Measured properties

By experiment, one obtains for ZrTe2 (octahedral coordination) a unit cell of a = 3.95 Å, c = 6.63 Å.
Measurements on KNdSiO4 (nepheline type) yield a unit cell of a = 10.89 Å, c = 8.85 Å.
Measurements on UB2 (hexagonal) yield a unit cell of a = 3.131 Å, c = 3.987 Å.
Measurements on Cu2MnGeSe4 (wurtz-stannite, 300 K) yield a unit cell of a = 7.979 Å, b = 6.865 Å, c = 6.557 Å.
Measurements on KAl3Si3O10(OH)2 (muscovite) yield a unit cell of b = 9.018 Å.
Measurements on Nb2C (close-packed hexagonal) yield a unit cell of a = 3.13 Å, c = 4.96 Å.
Measurements on Ti3O5 (anosovite type I (low-temperature form), monoclinic) yield a unit cell of a = 9.752 Å, b = 3.802 Å, c = 9.442 Å.
By experiment, one obtains for Ni31Si12 (P321, hexagonal) a unit cell of a = 6.671 Å, c = 12.288 Å.
Measurements on CaSnO3 (orthorhombic perovskite) yield a unit cell of a = 5.519 Å, b = 5.668 Å, c = 7.885 Å.
By experiment, one obtains for ScFeZn7O10 (R-3m, (1,7)-type) a unit cell of a = 3.263 Å, c = 72.81 Å.
By experiment, one obtains for Dy0.33TaO3 (monoclinic perovskite) a unit cell of a = 3.83 Å, b = 3.83 Å, c = 7.75 Å.
Measurements on CaMoO3 (monoclinic perovskite type) yield a unit cell of a = 7.8 Å, b = 7.77 Å, c = 7.8 Å.
By experiment, one obtains for H6U(UO2SiO4)6(H2O)30 (swamboite) a unit cell of a = 17.64 Å, b = 21 Å, c = 20.12 Å.
By experiment, one obtains for TbCu2Si2 (I4/mmm, powder, ThCr2Si2 type, 300 K) a unit cell of a = 3.977 Å, c = 9.962 Å.
By experiment, one obtains for Mn4N (298 K) a unit cell of a = 3.857 Å.
By experiment, one obtains for Mg3As2 (D5_3) a unit cell of a = 12.355 Å.
By experiment, one obtains for MnHfF6 (powder, alternative hexagonal indexing, Z = 3) a unit cell of a = 5.77 Å.
Measurements on (NH4)2S2O8 (monoclinic) yield a unit cell of a = 7.846 Å, b = 8.056 Å, c = 6.142 Å.
Measurements on V2C (β, hexagonal) yield a unit cell of a = 2.904 Å.
By experiment, one obtains for U4O8.938 (I-43d, β, data taken at 230 and 500 °C) a unit cell of a = 21.9 Å.
Measurements on Se (trigonal) yield a unit cell of a = 4.36 Å, c = 4.95 Å.
By experiment, one obtains for H2 (P63/mmc, β, hcp, stable below 13.81 K) a unit cell of a = 3.771 Å, c = 6.156 Å.
By experiment, one obtains for Cu2ZnSn(S0.85Se0.15)4 (I-4, film, kesterite, Cu-poor, Zn-poor polycrystalline film) a unit cell of a = 5.497 Å, c = 10.899 Å.
Measurements on LaTiO2N (triclinic perovskite) yield a unit cell of a = 5.61 Å, b = 7.872 Å, c = 5.575 Å.